Values from experiment

MnO(OH) (manganite) | experimental | density 4.3 g/cm³
KNO3 (printed as specific gravity, 293 K) | experimental | density 2.1 g/cm³
IF4Sb2F11 (monoclinic, calculated from X-ray cell) | experimental | density 3.75 g/cm³
H2O (ice II) | experimental | density 1.17 g/cm³
AgSbTe2 | experimental | density 7.12 g/cm³
Na2CO3(H2O)7 (rhombic pseudohexagonal, 293 K) | experimental | density 1.51 g/cm³
Na2S5 | experimental | density 2.08 g/cm³
SiO (amorphous, film, 300 K) | experimental | density 2.125 g/cm³